Experiment gives GaP (approximate, 298 K) a hole mobility of 0.015 m²/(V s). Experiment gives Ge (diamond cubic, intrinsic, 300 K) a hole mobility of 0.19 m²/(V s). Experiments find that Bi0.92Sb0.08 (3.2e+17 carriers per cm³, cyclotron mobility, magnetic field along x2, p-type, 0.01% Sn, 77 K) has a hole mobility of 8 m²/(V s). Experiments find that PtSb2 (Pa-3, pyrite, approximate value, 300 K) has a hole mobility of 0.04 m²/(V s). Experiments find that Te has a hole mobility of 0.054 m²/(V s). Experiments find that Ge (n-type, electron density 7e12 per cm3, 100 K) has a hole mobility of 2 m²/(V s). Experiment gives Ge (photoexcited holes under room-temperature background radiation, Cu-doped, donors 1.9e11, acceptors 2.7e13 cm-3, Hall, 4 K) a hole mobility of 158 m²/(V s). Experiment gives PbSe (Fm-3m, NaCl type, 300 K) a hole mobility of 0.15 m²/(V s). Experiments find that GaP (lightly doped, 298 K) has a hole mobility of 0.012 m²/(V s). Experiments find that HgTe (300 K) has a hole mobility of 0.04 m²/(V s). Experiments find that Si (high purity, 77 K) has a hole mobility of 1.1 m²/(V s). Experiment gives InP (298 K) a hole mobility of 0.016 m²/(V s). Experiments find that FeSi2 (298 K) has a hole mobility of 0.05 m²/(V s). Experiments find that Ge (photoexcited holes under room-temperature background radiation, Cu-doped, donors 2.5e12, acceptors 5.9e13 cm-3, Hall, 4 K) has a hole mobility of 43 m²/(V s). Experiment gives InAs a hole mobility of 0.01 m²/(V s). Experiments find that Sn (gray tin, 298 K) has a hole mobility of 0.24 m²/(V s).